CdS (donor, anion site, for Cl) by measurement -> defect level below the conduction band 33 meV